Reported measurements

Experiment gives K2HfF6 (powder, 2p3/2, relative to vacuum, charging-corrected with C 1s = 290.0 eV, for K) a core-level binding energy of 298.5 eV. Experiment gives Nd (5p, unsplit, for Nd) a core-level binding energy of 22 eV. Experiment gives WSe2 (monolayer, 3d3/2, undoped, for Se) a core-level binding energy of 56 eV. Experiment gives SnF2 (3d3/2, C 1s read at 285.7 eV, for Sn) a core-level binding energy of 495.5 eV. Experiment gives Ag2WO4 (powder, β, O 1s, for O) a core-level binding energy of 530.6 eV. Experiments find that Ni (3s, for Ni) has a core-level binding energy of 110.2 eV. Experiment gives MgO (film, 1s, at interface with NiFe, for Mg, 298 K) a core-level binding energy of 1303.9 eV. Experiments find that Si (2p, relative to Fermi level, for Si) has a core-level binding energy of 99.15 eV. Experiment gives CdTe (3d5/2, for Cd) a core-level binding energy of 405.2 eV. Experiments find that Bi2WO6 (powder, orthorhombic, 4f7/2, calcined powder containing biomass carbon, for Bi) has a core-level binding energy of 158.66 eV. Experiments find that LuH2.1 (3d5/2, for Lu) has a core-level binding energy of 1590.3 eV. Experiments find that C3N4 (powder, graphitic, N 1s, N-(C)3 nitrogen, for N) has a core-level binding energy of 399.7 eV. Experiments find that Sb (3p3/2, relative to valence band top, for Sb) has a core-level binding energy of 766.3 eV. Experiments find that LiNi0.45Co0.15Mn0.4O2 (R-3m, 2p3/2, Ni2+ component, for Ni) has a core-level binding energy of 853.5 eV. Experiment gives HfO2 (film, monoclinic, 4f7/2, C 1s at 284.6 eV, for Hf) a core-level binding energy of 17.32 eV. Experiments find that FeF3 (Fe 2p3/2, for Fe) has a core-level binding energy of 713.9 eV.